Laboratory data

As measured, Ti (at 632.8 nm, 298 K) is found to have a refractive index of 2.7.

As measured, GaP (polycrystal, at 780 nm, Se- or Te-doped, n~1e18 cm-3, 300 K) is found to have a refractive index of 3.2.

Li3AlF6 was studied experimentally, and its refractive index equals 1.4.

KTa0.5Nb0.5O3 (film, at 632.8 nm, tetragonal perovskite, epitaxial film on (001) MgO, in the basal plane, 298 K) was studied experimentally, and its refractive index equals 2.3.

As measured, ZnSO4(H2O)7 (at 589 nm, goslarite) is found to have a refractive index of 1.5.

As measured, CaB3O3(OH)5(H2O)4 (at 589 nm, inyoite, anisotropic crystal) is found to have a refractive index of 1.5.

SrAl3PO4SO4(OH)6 (R-3m, at 589 nm, svanbergite, natural mineral, some Ca, in the basal plane) was studied experimentally, and its refractive index equals 1.6.

Cs2Co(SO4)2(H2O)6 (at 589 nm, greatest principal value, 298 K) was studied experimentally, and its refractive index equals 1.5.